La (approximate) by measurement -> Grüneisen parameter 1